Measured properties

[experimental] Al0.87Ga0.13N (film): bulk plasmon energy = 20.55 eV
[experimental] Ag (screened by bound electrons): bulk plasmon energy = 3.9 eV